Measured properties

## Sr3P2
Lab-measured results
density: 2.68 g/cm³

## AlPO4(H2O)2 (298 K)
Lab-measured results
density: 2.57 g/cm³

## NaAl11O17 (P63/mmc, β-alumina, Na2O-rich, 6.2-6.8% Na2O)
Lab-measured results
density: 3.25 g/cm³

## SrAl2Si6O16(H2O)5 (P21/m, brewsterite, from X-ray cell)
Lab-measured results
density: 2.394 g/cm³

## Cr (at STP)
Lab-measured results
density: 7.19 g/cm³

## SiC (polycrystal, β, CVD, predominantly β, 0.1% porosity)
Lab-measured results
density: 3.19 g/cm³

## BeAlSiO4(OH) (euclase, specific gravity of mineral)
Lab-measured results
density: 3.1 g/cm³

## Mn2(SO4)3 (specific gravity)
Lab-measured results
density: 3.24 g/cm³

## Al2O3 (whiskers)
Lab-measured results
density: 4 g/cm³

## BeO (β, tetragonal, theoretical density, high-temperature phase)
Lab-measured results
density: 2.69 g/cm³

## K5HMn3V12O39(H2O)10 (triclinic)
Lab-measured results
density: 2.91 g/cm³

## S7NH (Pnma, orthorhombic)
Lab-measured results
density: 2.01 g/cm³